Experiment gives Ag4SeS (at 600 nm, aguilarite, in air, unpolarised, mean of natural mineral) a reflectance of 32 %.

Experiment gives Os (at 280 nm, electropolished) a reflectance of 66 %.

Experiment gives Ge (at 413.3 nm, derived from measured dielectric function) a reflectance of 46 %.

Experiments find that Al2O3 (at 14200 nm, reststrahlen peak maximum, 298 K) has a reflectance of 93 %.

Experiments find that Co0.52Al0.48 (Pm-3m, at 710 nm, CsCl structure, polished and annealed, hemispherical collection, 298 K) has a reflectance of 56 %.

Experiment gives Pb2As2S5 (P21/m, at 700 nm, dufrenoysite, R1, lower of two polarisations) a reflectance of 30 %.

Experiments find that Fe3AlC0.8 (at 555 nm) has a reflectance of 46 %.

Experiment gives SiC ((0001) face, at 700 nm, 298 K) a reflectance of 20 %.

Experiments find that Pt (film, at 68.9 nm, approximate value, at 18 eV) has a reflectance of 12 %.

Experiments find that AuAgTe4 (P2/c, at 580 nm, sylvanite, in air, minimum reflectance Rp, least principal value) has a reflectance of 46 %.

Experiment gives Fe2O3 (γ, maghemite, visible light) a reflectance of 24 %.

Experiment gives AuAgTe4 (sylvanite, white light (3050 K source), relative to pyrite 54.5%, mean over orientations, 298 K) a reflectance of 54 %.

Experiments find that Ag3CuS2 (I41/amd, at 400 nm, jalpaite, R1, lower of two polarised values) has a reflectance of 34 %.

Experiment gives Ni (at 800 nm, polished mirror) a reflectance of 70 %.

Experiments find that Ag (film, at 750 nm, freshly evaporated mirror coating) has a reflectance of 99 %.

Experiments find that CaCO3 (at 22000 nm, aragonite, along b) has a reflectance of 1.4 %.

Experiments find that Cu (film, at 600 nm) has a reflectance of 93 %.

Experiments find that Ni11As8 (P41212, at 700 nm, maucherite, R1, lower reflectance of anisotropic section) has a reflectance of 57 %.

Experiments find that Ni (film, at 650 nm) has a reflectance of 66 %.

Experiment gives CuSe (P63/mmc, at 400 nm, klockmannite, R1, lower of the anisotropic pair) a reflectance of 17 %.

Experiment gives Fe0.898S (at 589 nm, hexagonal pyrrhotite, 47.3 at. % metals, in the basal plane) a reflectance of 36 %.

Experiment gives Bi4S3 (R-3m, at 640 nm, ikunolite, R2, polished section, natural mineral with some Se) a reflectance of 49 %.

Experiments find that Si (at 800 nm, 298 K) has a reflectance of 33 %.

Experiments find that Au (at 193 nm, mainly polished surfaces, 298 K) has a reflectance of 22 %.